Values from experiment

- BaB2O4 (R3c, at 643.85 nm, β, along c): refractive index (experimental) 1.5501